The accepted value for the forbidden gap of sodium β-alumina (NaAl₁₁O₁₇) is 6.0 eV.

Al₂La is metallic, so its forbidden gap is 0 eV.